Experimental results

## Pu (powder, α, enriched to 99.9% 242Pu, 300 K)
Experimental results
monoclinic angle β: 102 °

## Rb0.69Pb3.68Bi11.31Se21 (monoclinic)
Experimental results
monoclinic angle β: 113 °

## KFeGe3O8 (high sanidine, 298 K)
Experimental results
monoclinic angle β: 116 °

## Mg1.06Fe5.94O9 (monoclinic C2/m, Fe7O9 type, 298 K)
Experimental results
monoclinic angle β: 102 °

## SrSiO3 (monoclinic)
Experimental results
monoclinic angle β: 112 °

## BaMnAlF7 (BaMnGaF7 type)
Experimental results
monoclinic angle β: 92 °

## BrF4Sb2F11 (monoclinic)
Experimental results
monoclinic angle β: 91 °

## NiNa3P3O10(H2O)12
Experimental results
monoclinic angle β: 90 °

## IrSb2 (monoclinic)
Experimental results
monoclinic angle β: 115 °

## Hg(OH)2(HgSO4)2(H2O) (monoclinic)
Experimental results
monoclinic angle β: 99 °

## CsH2PO4 (paraelectric monoclinic)
Experimental results
monoclinic angle β: 108 °

## KCrV2O7 (powder, monoclinic)
Experimental results
monoclinic angle β: 101 °